Experiment gives Bi (523 K) a thermal conductivity of 7.5 W/(m K).

Experiment gives Cu (RRR 3000, smoothed fit to measured data, 700 K) a thermal conductivity of 374 W/(m K).

Experiment gives Mo (293 K) a thermal conductivity of 140.7 W/(m K).

Experiments find that Al0.32Ga0.68N (film, cross-plane, 423 nm thick film, 300 K) has a thermal conductivity of 11.2 W/(m K).

Experiment gives Au (298 K) a thermal conductivity of 295 W/(m K).

Experiments find that Mg1.8Fe0.2SiO4 (Pnma, olivine, lattice part, extrapolated to 1 bar from high-pressure data, 298 K) has a thermal conductivity of 4.1 W/(m K).

Experiment gives ZrO2 (ceramic, approximate, 373 K) a thermal conductivity of 2 W/(m K).

Experiment gives GeTe (300 K) a thermal conductivity of 8 W/(m K).